{"formula": "NbBe2 (incongruent)", "source": "experimental", "melting point [°C]": 1630}
{"formula": "KGaGe3O8 (C2/m, powder, C2/m feldspar)", "source": "experimental", "melting point [°C]": 1000}
{"formula": "YAlO3 (Ce-doped scintillator)", "source": "experimental", "melting point [°C]": 1880}
{"formula": "Br2 (solid)", "source": "experimental", "melting point [°C]": -7.5}
{"formula": "MgHg (congruent)", "source": "experimental", "melting point [°C]": 624}
{"formula": "P (yellow (alpha))", "source": "experimental", "melting point [°C]": 44}
{"formula": "Mg (>99% pure)", "source": "experimental", "melting point [°C]": 650}
{"formula": "Na3AlF6 (cryolite)", "source": "experimental", "melting point [°C]": 1020}
{"formula": "Cs2O3", "source": "experimental", "melting point [°C]": 503}
{"formula": "SiO2 (α-tridymite (high-temperature form), metastable melting of superheated crystal)", "source": "experimental", "melting point [°C]": 1670}
{"formula": "Ag (99.99% purity brazing filler)", "source": "experimental", "melting point [°C]": 960}
{"formula": "Ta (bcc)", "source": "experimental", "melting point [°C]": 2950}
{"formula": "Mg2SnO4 (approximate)", "source": "experimental", "melting point [°C]": 1950}
{"formula": "FeCl3", "source": "experimental", "melting point [°C]": 300}
{"formula": "NiZr2", "source": "experimental", "melting point [°C]": 1200}
{"formula": "Mn2Sn (incongruent)", "source": "experimental", "melting point [°C]": 897}
{"formula": "BaSO4 (barytes)", "source": "experimental", "melting point [°C]": 1580}
{"formula": "Si", "source": "experimental", "melting point [°C]": 1420}
{"formula": "CoAl (Pm-3m, B2)", "source": "experimental", "melting point [°C]": 1650}
{"formula": "S (native sulphur)", "source": "experimental", "melting point [°C]": 115}
{"formula": "HF(H2O) (solid, freezing point of hydrate)", "source": "experimental", "melting point [°C]": -35}
{"formula": "ClF4SbF6 (congruent)", "source": "experimental", "melting point [°C]": 120}
{"formula": "MgCr2O4 (Fd-3m, spinel)", "source": "experimental", "melting point [°C]": 2400}
{"formula": "Se (steel gray)", "source": "experimental", "melting point [°C]": 217}
{"formula": "Li2CO3 (C2/c, monoclinic)", "source": "experimental", "melting point [°C]": 720}
{"formula": "Co", "source": "experimental", "melting point [°C]": 1490}
{"formula": "Na2SiO3(H2O)6 (α)", "source": "experimental", "melting point [°C]": 70}
{"formula": "Ni0.894Cr0.106 (nominal Ni-9.5 wt% Cr)", "source": "experimental", "melting point [°C]": 1430}
{"formula": "Ta2Si", "source": "experimental", "melting point [°C]": 2500}
{"formula": "ZnTe", "source": "experimental", "melting point [°C]": 1300}
{"formula": "ZrN", "source": "experimental", "melting point [°C]": 2980}
{"formula": "WO2", "source": "experimental", "melting point [°C]": 1550}